{"formula": "ZrSiO4 (293 K)", "source": "measured", "density [g/cm³]": 4.6}
{"formula": "Pt (printed as specific gravity)", "source": "measured", "density [g/cm³]": 21.4}